Values from experiment

| formula | effective paramagnetic moment [μB], lab-measured |
|---|---|
| Cr5S6 (for Cr, 470 to 580 K) | 4.33 |
| Nd2S3 (γ, for Nd) | 3.61 |
| CeB6 (for Ce, 80 to 300 K) | 2.49 |
| Mn5Ga6 (for Mn, 273 to 763 K) | 3.79 |
| Cs2CrOCl5 (for Cr) | 1.85 |
| UO2 (Fm-3m, fluorite, paramagnetic region, for U) | 3.2 |
| ZrCl3 (approximate, strong antiferromagnetic interactions, for Zr) | 0.4 |
| NdRhSn (Fe2P type, for Nd) | 3.68 |
| Co (fit 1500 to 1720 K, for Co) | 3.15 |
| NiAl2O4 (Fd-3m, spinel, quenched from 1473 K, for Ni) | 3.32 |
| Pu2O3 (apparent moment at room temperature, for Pu, 298 K) | 1 |
| V3O5 (monoclinic, high-temperature, above the 430 K transition, for V) | 2.06 |
| Co2NbSn (Fm-3m, L2_1, for Co) | 1.01 |
| IrF5 (for Ir, 296 K) | 1.31 |
| BaRuF6 (for Ru) | 2.8 |
| LaC82 (endohedral fullerene La@C82, per La@C82 molecule, fit over 5-200 K at 5 T) | 0.38 |
| GaV5Se9 (powder, for V) | 0.62 |
| Sm2O3 (from susceptibility at T, not Curie-Weiss fit, for Sm, 123 K) | 1.08 |
| (NH4)2Fe(SO4)2(H2O)6 (for Fe, 298 K) | 5.25 |
| VF2 (P42/mnm, rutile, for V) | 3.79 |
| FeB (Pnma, B27, for Fe) | 1.84 |
| K2RuCl5 (for Ru, 300 K) | 1.64 |
| Mn3Zn0.6Co0.4N (Pm-3m, polycrystal, antiperovskite, for Mn) | 2.14 |
| Dy0.2Ho0.8Al2 (average over both rare earths) | 10.6 |